Values from experiment

- W (polycrystal, zero coverage limit, for C2H4, 298 K): heat of adsorption (experimental) 420 kJ/mol
- Ni ((111) face, initial heat, vanishing coverage, dissociative, for H2): heat of adsorption (experimental) 85 kJ/mol
- Pt ((110) face, low coverage, for CO): heat of adsorption (experimental) 193 kJ/mol
- Pt ((111) face, beta2 state, low coverage, approximate, for H2): heat of adsorption (experimental) 39 kJ/mol
- Ge (for Ar): heat of adsorption (experimental) 13.8 kJ/mol
- W (polycrystal, dissociative adsorption, approximate, for N2): heat of adsorption (experimental) 310 kJ/mol
- Ni (initial heat of chemisorption, for CO): heat of adsorption (experimental) 146.3 kJ/mol
- Pd ((100) face, fcc, initial or plateau value at low coverage, for H2): heat of adsorption (experimental) 99 kJ/mol
- Pt (initial heat, low coverage, for C3H6, 300 K): heat of adsorption (experimental) 177 kJ/mol
- Mo (film, polycrystalline film, for H2): heat of adsorption (experimental) 125 kJ/mol
- Si (polycrystal, low coverage, for O2, 298 K): heat of adsorption (experimental) 870 kJ/mol
- Pt (initial heat, dissociative adsorption as atomic oxygen, for O2): heat of adsorption (experimental) 230 kJ/mol
- Rh ((100) face, extrapolated to zero coverage, for CO, 300 K): heat of adsorption (experimental) 117 kJ/mol
- Ni (for O2): heat of adsorption (experimental) 481 kJ/mol
- ZnO ((10-10) face, isosteric heat, for CO2, 300 K): heat of adsorption (experimental) 70 kJ/mol
- Nb (standard enthalpy, third-law analysis assuming mobile adsorption, for Cm, 1896 K): heat of adsorption (experimental) 464 kJ/mol
- Rh ((111) face, initial low coverage, approximate, for Na): heat of adsorption (experimental) 251.15 kJ/mol
- FeSbO4 (powder, but-1-ene on oxide catalyst, for C4H8): heat of adsorption (experimental) 49.6 kJ/mol
- W (for H2): heat of adsorption (experimental) 167 kJ/mol
- Cr2O3 ((001) face, for CO): heat of adsorption (experimental) 28 kJ/mol
- Pd (polycrystal, zero coverage limit, for H2, 298 K): heat of adsorption (experimental) 117 kJ/mol
- Pt ((211) face, initial heat, low coverage, for CO, 298 K): heat of adsorption (experimental) 185 kJ/mol
- Pd ((100) face, initial heat, low coverage, for C2H2, 300 K): heat of adsorption (experimental) 112 kJ/mol
- Cu (for H2): heat of adsorption (experimental) 33.5 kJ/mol